[measured] UN (cubic): Poisson's ratio = 0.24
[measured] W (isotropic aggregate, 293 K): Poisson's ratio = 0.28
[measured] Be (polycrystal): Poisson's ratio = 0.046
[measured] TiC (ceramic): Poisson's ratio = 0.18
[measured] NbC (fcc): Poisson's ratio = 0.21
[measured] C (diamond, indenter material): Poisson's ratio = 0.07
[measured] Fe3O4 (magnetite, 296 K): Poisson's ratio = 0.29
[measured] Al2O3 (ceramic, 99.7% purity): Poisson's ratio = 0.23
[measured] SiC (ceramic, reaction bonded, density 3210 kg/m3): Poisson's ratio = 0.17
[measured] Al (commercial purity (1100)): Poisson's ratio = 0.33
[measured] Al (fcc, tension along [111], derived from measured elastic constants, along [111], 298 K): Poisson's ratio = 0.34
[measured] Al67Ti25Fe8 (Pm-3m, L1_2): Poisson's ratio = 0.16
[measured] LiF (Fm-3m, rock salt, adiabatic, Hill average from single-crystal constants, 295 K): Poisson's ratio = 0.22
[measured] Na (polycrystal): Poisson's ratio = 0.32
[measured] CsI: Poisson's ratio = 0.26
[measured] SiC (ceramic, sintered, 773 K): Poisson's ratio = 0.16
[measured] Co: Poisson's ratio = 0.29
[measured] K (bcc, tension along [100], derived from measured elastic constants, along [100], 298 K): Poisson's ratio = 0.45
[measured] KF (Fm-3m, rock salt, Hill average of single-crystal constants, 300 K): Poisson's ratio = 0.28
[measured] W (bcc): Poisson's ratio = 0.28
[measured] Fe (polycrystal, electrolytic): Poisson's ratio = 0.29
[measured] Ba8Ag5Si41 (clathrate, 298 K): Poisson's ratio = 0.23
[measured] Al2O3 (polycrystal, trigonal, isotropic average from single-crystal data, 293 K): Poisson's ratio = 0.23
[measured] Sc (α): Poisson's ratio = 0.28